composition & method & magnetic order \\
\hline
Zn0.96Fe0.04O (from room-temperature hysteresis, very weak magnetisation, 298 K) & experiment & ferromagnetic \\
YVO3 (GdFeO3 type, staggered spin order) & experiment & antiferromagnetic \\
Fe1.068Te (P21/m, monoclinic, collinear double-stripe, low-temperature phase) & experiment & antiferromagnetic \\
CrF3 (rhombohedral, G-type) & experiment & antiferromagnetic \\
Co3O4 (Fd-3m, normal spinel) & experiment & antiferromagnetic \\
YbFeO3 (orthorhombic, canted) & experiment & antiferromagnetic \\
KO2 (zero field, metamagnetic in high field) & experiment & antiferromagnetic \\
Pt3Fe (Pm-3m, L1_2 (Cu3Au type), ordered alloy) & experiment & antiferromagnetic \\
YFeO3 (orthoferrite, with weak ferromagnetism) & experiment & antiferromagnetic \\
MnTiO3 & experiment & antiferromagnetic \\
Fe5Se8 (triclinic, CVD-grown two-dimensional, Fe self-intercalated) & experiment & ferromagnetic \\
Pb2MnWO6 (perovskite) & experiment & antiferromagnetic \\
TmFe4B (CeCo4B type) & experiment & ferrimagnetic \\
CuCl0.67Br0.33LaNb2O7 (P4/mmm, collinear) & experiment & antiferromagnetic \\
La0.67Sr0.33MnO3 & experiment & ferromagnetic \\
Fe20Ni60B19P1 (amorphous) & experiment & ferromagnetic \\
BaFe2As2 (spin-density wave, orthorhombic below the transition) & experiment & antiferromagnetic \\
Cu2OCl2 (powder, melanothallite, all-in-all-out spin structure) & experiment & antiferromagnetic \\
MnBi6Te10 & experiment & antiferromagnetic \\
Mn3.404Zn0.596N0.851 (powder, perovskite type) & experiment & ferrimagnetic \\
Y0.9Ho0.1 (helical, at low temperature) & experiment & antiferromagnetic \\
LaFeO3 & experiment & antiferromagnetic \\
DyMo6S8 (Chevrel) & experiment & antiferromagnetic \\
Yb3Fe5O12 (garnet) & experiment & ferrimagnetic \\